Values from experiment

MgI2(H2O)6 by measurement -> density 2.4 g/cm³
ZnSe (scintillator) by measurement -> density 5.3 g/cm³